Experimental results

AgI (298 K) by measurement -> band gap 2.7 eV
Fe2O3 (α) by measurement -> band gap 2.2 eV
AlN (P63mc, wurtzite, direct, unstrained, 298 K) by measurement -> band gap 6.16 eV
Zn3P2 (approximate value) by measurement -> band gap 1.5 eV
CdGa2S4 (I-4, defect chalcopyrite, indirect, E parallel c, polarized optical absorption, along c) by measurement -> band gap 3.05 eV
SiC (F-43m, 3C, indirect, exciton energy gap, optical absorption, 4.2 K) by measurement -> band gap 2.39 eV
Pb0.992Eu0.008Se (interband magneto-optics, 1.7 K) by measurement -> band gap 0.22 eV
BaS (Fm-3m, rock salt) by measurement -> band gap 3.8 eV
AgCl (indirect) by measurement -> band gap 3.29 eV
PbS (Fm-3m, NaCl type, direct, at L, 300 K) by measurement -> band gap 0.42 eV
InSb (magnetoabsorption, 4 K) by measurement -> band gap 0.24 eV
InP (300 K) by measurement -> band gap 1.3 eV
Rb4Cu8Ge3S12 (cubic) by measurement -> band gap 2.3 eV
ZnTe (bulk) by measurement -> band gap 2.3 eV
Ga0.86In0.14As (300 K) by measurement -> band gap 1.15 eV
CuIn0.85Ga0.32Se2.22 (film, Cu-poor absorber film, electroless-grown then Ga and In added) by measurement -> band gap 1.11 eV